Values from experiment

Co(NH3)4(H2P3O10)(H2O) (α,γ-bidentate isomer) | measured | monoclinic angle β 92.91 °
ThSiO4 (huttonite (monazite type), P21/n setting, flux-grown) | measured | monoclinic angle β 104.9 °